Reported measurements

[lab-measured] CoSi2 (film, hot electrons about 0.7 eV above Fermi level, 77 K): electron mean free path = 35 nm